Measured properties

Experiment gives Ba0.95Ca0.05Ti0.95Zr0.02Sn0.03O3 (orthorhombic perovskite, coexists with tetragonal phase, 298 K) a unit cell of a = 3.998 Å, b = 5.659 Å, c = 5.736 Å. Experiments find that KTbGeS4 (monoclinic) has a unit cell of a = 6.471 Å, b = 6.645 Å, c = 8.623 Å. Experiments find that Ti5Si3 (hexagonal) has a unit cell of c = 5.162 Å. Experiment gives Ti0.90Sn0.10 (P63/mmc, αTi, cph (Mg type)) a unit cell of a = 2.957 Å, c = 4.744 Å. Experiments find that NdBa2Cu3O6.75 (powder, 293 K) has a unit cell of a = 3.887 Å, b = 3.894 Å. Experiments find that Ti5Si3 (hexagonal) has a unit cell of a = 7.465 Å. Experiments find that Pt (Fm-3m, fcc) has a unit cell of a = 3.91 Å. Experiment gives Cu2GeCr4Se9 (tetragonal) a unit cell of a = 12.043 Å, c = 9.18 Å. Experiments find that K2CaFe(NO2)6 (J2_1 or related type, cubic) has a unit cell of a = 10.21 Å. Experiments find that Zn0.9Li0.1O (film, c-axis oriented, 400 nm thick, pulsed laser deposited, 298 K) has a unit cell of a = 3.244 Å, c = 5.199 Å. Experiments find that Th(NH)2 (R-3m, Th(NH)2 type, trigonal) has a unit cell of a = 3.95 Å, c = 27.58 Å. Experiments find that AlBeB (F-43m, MgAgAs type) has a unit cell of a = 4.93 Å. Experiment gives Fe0.270Ni0.730 (powder, 1937 angstrom scale, probably kX units, 288 K) a unit cell of a = 3.549 Å. Experiment gives BiFeO3 (film, rhombohedral perovskite, annealed at 450 C; short hexagonal cell, half the usual c) a unit cell of c = 6.917 Å. Experiment gives TlF (orthorhombic) a unit cell of a = 5.185 Å, b = 5.492 Å, c = 6.098 Å. Experiments find that YCo5 (P6/mmm, CaCu5 type) has a unit cell of a = 4.94 Å, c = 3.98 Å. Experiments find that NpMo6S8 (R-3, rhombohedral, hexagonal axes) has a unit cell of a = 9.11 Å, c = 11.46 Å. Experiments find that Mn23C6 (Fm-3m, Cr23C6 type) has a unit cell of a = 10.598 Å. Experiment gives Mg0.1Ni0.3Zn0.6Fe2O4 (Fd-3m, film, spinel, phase in composite film on Si (100)) a unit cell of a = 8.405 Å. Experiments find that Br2 (solid, 123 K) has a unit cell of a = 4.49 Å, b = 6.68 Å, c = 8.74 Å. Experiment gives Sn2Co3S1.8Se0.2 (rhombohedral) a unit cell of a = 5.377 Å, c = 13.248 Å. Experiment gives Ba3FeRu2O9 (P63/mmc) a unit cell of a = 5.726 Å. Experiment gives TaAl3 (tetragonal) a unit cell of c = 8.54 Å. Experiment gives Al4FeSi (τ6, monoclinic) a unit cell of a = 6.12 Å, b = 6.12 Å. Experiment gives CuRh2S4 (Fd-3m, spinel) a unit cell of a = 9.72 Å. Experiment gives K0.3Na1.7Al4(Si3Al)2O20(OH)4 (paragonite) a unit cell of a = 5.134 Å, b = 8.907 Å, c = 19.376 Å. Experiments find that CsNdP4O12 (cubic) has a unit cell of a = 15.1 Å. Experiments find that Pb10Ge3Cr3O24F2 (P63/m, powder, apatite) has a unit cell of c = 7.49 Å. Experiments find that DyAl2 (Fd-3m, Cu2Mg type) has a unit cell of a = 7.84 Å. Experiments find that Cu3AsSe4 (F-43m, high-temperature phase) has a unit cell of a = 5.535 Å. Experiment gives KOH (α, TlI type (B33)) a unit cell of a = 3.95 Å, b = 4.03 Å. Experiments find that LiBH4 (orthorhombic, 298 K) has a unit cell of b = 4.447 Å.